Measurements on Te(S2O7)2 yield a monoclinic angle β of 102 °.
By experiment, one obtains for Cu5.9Ag1.3Pb1.6Bi11.2S22 (paderaite) a monoclinic angle β of 106 °.
Measurements on HfF4 (powder, monoclinic, alternative cell setting with monoclinic angle 126.1 deg) yield a monoclinic angle β of 126 °.
Measurements on Cd0.66Mn2.34Fe(PO4)3 (alluaudite, 293 K) yield a monoclinic angle β of 115 °.